Consider Ba₃Zn₆(TeO₆)(Si₂O₇)₂, which has a forbidden gap of approximately 4.4 eV.

CaGaSi has no forbidden gap: it is a metal.

Cu₂BaSiSe₄'s forbidden gap is 2.62 eV.

Pentatungsten trisilicide (W₅Si₃) is metallic, so its forbidden gap is 0 eV.